{"formula": "Ge (donor, deeper of two levels, for O)", "source": "experimental", "defect level below the conduction band [meV]": 200}
{"formula": "SiC (P63mc, 6H, k1, k2 sites, tentative assignment, for C vacancy, 150 to 320 K)", "source": "experimental", "defect level below the conduction band [meV]": 525}
{"formula": "GaP (donor, Ga site, optical ionization, for Si)", "source": "experimental", "defect level below the conduction band [meV]": 85.1}
{"formula": "GaP (F-43m, zincblende, donor, P site, for Se)", "source": "experimental", "defect level below the conduction band [meV]": 102.7}
{"formula": "SiC (P63mc, 6H, donor, shallowest site, for N)", "source": "experimental", "defect level below the conduction band [meV]": 85}
{"formula": "Ge (donor, ground state 1s(A1), for As)", "source": "experimental", "defect level below the conduction band [meV]": 14.17}
{"formula": "Ge (donor, for As)", "source": "experimental", "defect level below the conduction band [meV]": 14.04}
{"formula": "CdS (donor, for Na)", "source": "experimental", "defect level below the conduction band [meV]": 31.5}
{"formula": "Ge (donor, ground state A1, for As)", "source": "experimental", "defect level below the conduction band [meV]": 14.04}
{"formula": "GaAs (donor, As site, for Te)", "source": "experimental", "defect level below the conduction band [meV]": 5.786}
{"formula": "Ge (neutral donor, optical value from excited-state transitions, for Sb)", "source": "experimental", "defect level below the conduction band [meV]": 10.3}
{"formula": "ZnO (donor, ionization energy, for H)", "source": "experimental", "defect level below the conduction band [meV]": 35}
{"formula": "ZnSe (shallow donor, Se site, 1s ground state, for F)", "source": "experimental", "defect level below the conduction band [meV]": 29.3}
{"formula": "SiC (P63mc, 4H, donor, c-site, for N, 4 K)", "source": "experimental", "defect level below the conduction band [meV]": 124}
{"formula": "Si (donor, substitutional, at liquid-helium temperature, for P)", "source": "experimental", "defect level below the conduction band [meV]": 45.3}
{"formula": "SiC (P63mc, 4H, donor, hexagonal site, for As)", "source": "experimental", "defect level below the conduction band [meV]": 67}
{"formula": "PtSb2 (Pa-3, pyrite, donor, isolated-donor ionization energy, for Te)", "source": "experimental", "defect level below the conduction band [meV]": 2.3}
{"formula": "SiC (P63mc, 6H, donor, h site, for N)", "source": "experimental", "defect level below the conduction band [meV]": 80}
{"formula": "Si (donor ground state, for As)", "source": "experimental", "defect level below the conduction band [meV]": 53}
{"formula": "Ge (double donor, singly ionised state D+ (+/++), substitutional, for Te)", "source": "experimental", "defect level below the conduction band [meV]": 330}
{"formula": "Si (neutral pair donor, 0/+, 1s(A1+) ground state, for Te-Te pair)", "source": "experimental", "defect level below the conduction band [meV]": 158.2}
{"formula": "Si (donor ground state, for Li)", "source": "experimental", "defect level below the conduction band [meV]": 33}
{"formula": "Ge (donor, one of several oxygen levels, for O)", "source": "experimental", "defect level below the conduction band [meV]": 40}
{"formula": "Si (for Se)", "source": "experimental", "defect level below the conduction band [meV]": 570}